Ge (substitutional double donor, neutral state D0 (0/+), for S) by measurement -> defect level below the conduction band 280 meV
SiC (4H, donor, hexagonal (h) site, for N) by measurement -> defect level below the conduction band 50 meV
Ge (donor, before irradiation, 0.25 ohm cm n-type, for Sb) by measurement -> defect level below the conduction band 10 meV
GaAs (donor, for Ge) by measurement -> defect level below the conduction band 6.1 meV
GaN (donor, at donor concentration 3e17 cm-3, for Si) by measurement -> defect level below the conduction band 17 meV
SiC (6H, donor, cubic sites, two levels unresolved, for N) by measurement -> defect level below the conduction band 125 meV
Si (double donor, S+ (one bound electron), 1s(A1) ground state, for S) by measurement -> defect level below the conduction band 614 meV
Si (double donor, singly ionized Te+ (A-center), excited-state offset from effective-mass theory added, for Te, 5 K) by measurement -> defect level below the conduction band 411 meV
GaP (F-43m, zincblende, donor, for O) by measurement -> defect level below the conduction band 896 meV
SiC (6H, donor, quasicubic (k1, k2) sites unresolved, P-implanted and annealed layer, for P) by measurement -> defect level below the conduction band 110 meV
AlN (wurtzite, stable DX- state, approximate, for Si) by measurement -> defect level below the conduction band 240 meV
GaP (for Se) by measurement -> defect level below the conduction band 102 meV
CdS (donor, S site, for F) by measurement -> defect level below the conduction band 35 meV